Table 4. Band-gap energy of some solids
Material	Eg (eV)
IrZn2	0
UIr3B2	0
LaIrSi3	0
Zr3Ir	0